Measured properties

## Al0.99915Ti0.00085 (Fm-3m, fcc)
Lab-measured results
unit cell: a = 4.049 Å

## Cr1.040Fe1.960O4 (Fd-3m, powder, spinel, 298 K)
Lab-measured results
unit cell: a = 8.393 Å

## Ga3Pu (P63/mmc, α, Mg3Cd type)
Lab-measured results
unit cell: a = 6.299 Å, c = 4.513 Å

## FeSe (P63/mmc, NiAs type, given for 50-53 at% Se)
Lab-measured results
unit cell: a = 3.6 Å, c = 5.9 Å

## CoAsS (cobaltite, pseudocubic cell, ordered low-temperature form, 298 K)
Lab-measured results
unit cell: a = 5.582 Å

## BaYSi4N7 (P63mc, powder)
Lab-measured results
unit cell: a = 6.055 Å, c = 9.857 Å

## TiCu4 (Au4Zr type)
Lab-measured results
unit cell: b = 4.344 Å

## Ag2Se (high naumannite, cubic)
Lab-measured results
unit cell: a = 4.993 Å

## CeRu4Sb12 (Im-3, filled skutterudite)
Lab-measured results
unit cell: a = 9.266 Å

## Xe (Fm-3m, fcc, 88 K)
Lab-measured results
unit cell: a = 6.25 Å

## Fe2.91Si0.09O4 (Fd-3m, spinel)
Lab-measured results
unit cell: a = 8.392 Å

## Y6Si2.5S14 (hexagonal)
Lab-measured results
unit cell: a = 9.693 Å, c = 5.729 Å

## Al21Mn3Si5 (cubic)
Lab-measured results
unit cell: a = 12.63 Å

## HgBa2CaCu2O6 (P4/mmm, Hg-1212, nominal formula, 6% occupied extra oxygen site)
Lab-measured results
unit cell: a = 3.85 Å, c = 12.75 Å

## Te (powder, hexagonal)
Lab-measured results
unit cell: a = 4.454 Å, c = 5.924 Å

## Li0.539Al0.461 (Fd-3m, B32 (NaTl type))
Lab-measured results
unit cell: a = 6.387 Å

## NaInS2 (R-3m, α-NaFeO2 type)
Lab-measured results
unit cell: a = 3.803 Å, c = 19.89 Å

## MnAl3 (orthorhombic)
Lab-measured results
unit cell: b = 12.42 Å

## Ni3Ta (polycrystal, monoclinic, phase within multiphase Ni-Al-Ta alloy, dissolves about 2-3 at.% Al)
Lab-measured results
unit cell: b = 4.494 Å

## AlEr (AlEr type)
Lab-measured results
unit cell: a = 5.57 Å, b = 5.8 Å, c = 11.27 Å

## VO2 (P)
Lab-measured results
unit cell: a = 4.95 Å, b = 9.33 Å, c = 2.89 Å

## ThO2 (powder, 298 K)
Lab-measured results
unit cell: a = 5.599 Å

## Hg3Se2Br2 (orthorhombic)
Lab-measured results
unit cell: c = 8.78 Å

## MoSe2
Lab-measured results
unit cell: a = 3.29 Å